Measured properties

## Ni5P2 (congruent)
Experimental results
melting point: 1175 °C

## Ce3S4
Experimental results
melting point: 2100 °C

## Ba2Na(NbO3)5 (orthorhombic)
Experimental results
melting point: 1437 °C

## UB12 (congruent)
Experimental results
melting point: 2235 °C

## TiZn3 (Pm-3m, L1_2, congruent)
Experimental results
melting point: 920 °C

## LuAlO3 (orthorhombic perovskite, incongruent)
Experimental results
melting point: 1900 °C

## Pb(NbO3)2
Experimental results
melting point: 1343 °C

## PbSe (congruent, liquidus maximum at 50.005 at.% Se)
Experimental results
melting point: 1065 °C

## UO2 (approximate)
Experimental results
melting point: 2800 °C

## Tl4SnS3 (tetragonal, incongruent)
Experimental results
melting point: 353 °C

## LaI3 (PuBr3 type)
Experimental results
melting point: 779 °C

## Fe0.947O
Experimental results
melting point: 1370 °C

## PrPbSe2 (incongruent)
Experimental results
melting point: 1248 °C

## Al2O3 (sapphire)
Experimental results
melting point: 2030 °C

## VOF3
Experimental results
melting point: 300 °C

## TeF4
Experimental results
melting point: 129 °C

## NaF (villiaumite)
Experimental results
melting point: 980 °C

## B2O3
Experimental results
melting point: 450 °C

## Sc2(SO4)3
Experimental results
melting point: 973 °C

## W (approximate)
Experimental results
melting point: 3410 °C

## Ta2O5 (α, tetragonal)
Experimental results
melting point: 1887 °C

## Ho2Ge3Se9 (incongruent)
Experimental results
melting point: 770 °C

## Y (distilled metal)
Experimental results
melting point: 1509 °C

## ZnO (P63mc, wurtzite, under pressure)
Experimental results
melting point: 1973 °C